Reported measurements

- ZnO (whisker): density (lab-measured) 5.78 g/cm³
- Li2S (described as amorphous): density (lab-measured) 1.68 g/cm³
- Mg2Al14O23 (Fd-3m, spinel, 298 K): density (lab-measured) 3.63 g/cm³
- Ce (273 K): density (lab-measured) 6.79 g/cm³